For MoC0.5B0.5, the band gap is zero. It takes 1.82 eV to lift an electron across the band gap of LiAlB₁₄.